Q: What thermal conductivity has been measured for NaAlSi3O8 (albite)?
A: 1.96 W/(m K).